- MnO2 (β (pyrolusite), two shorter of six bonds, for Mn-O): bond length (lab-measured) 1.878 Å
- NdMnO3 (Pnma, powder, orthorhombic perovskite, Mn-O1 bond, for Mn-O, 298 K): bond length (lab-measured) 1.9903 Å
- MnTe (F-43m, zincblende, derived from measured lattice constant, for Mn-Te): bond length (lab-measured) 2.744 Å
- Sr2CrO4 (mean of 4 in distorted tetrahedron, for Cr-O): bond length (lab-measured) 1.82 Å
- KCoF3 (mean M-X distance, for Co-F): bond length (lab-measured) 2.035 Å
- Dy2O3 (Mn2O3 type, mean M-O distance, six-coordinate metal, for Dy-O): bond length (lab-measured) 2.27 Å
- LaGaO3 (perovskite, for Ga-O): bond length (lab-measured) 1.95 Å
- KF (face-centered cubic alkali halide, for K-F): bond length (lab-measured) 2.67 Å
- KAlSi3O8 (orthoclase, tetrahedron mean, site T2, for Si-O): bond length (lab-measured) 1.629 Å
- Al2Pt (antifluorite, for Al-Pt): bond length (lab-measured) 2.56 Å
- BaVS3 (intrachain metal-metal distance, for V-V): bond length (lab-measured) 2.805 Å
- Ce0.5Nd0.5C2 (powder, body-centred tetragonal, for C-C, 298 K): bond length (lab-measured) 1.275 Å
- Na2Co5Mo4Cl4O16 (C2/m, shortest of several, Mo(2) site, for Mo-O): bond length (lab-measured) 1.72 Å
- Fe80B20 (amorphous, mean distance from partial pair distribution, for Fe-Fe): bond length (lab-measured) 2.57 Å
- VOSO4(H2O)6 (P-1, shortest of four, for S-O, 120 K): bond length (lab-measured) 1.472 Å
- TiO2 (P42/mnm, rutile, for Ti-O, 298 K): bond length (lab-measured) 1.947 Å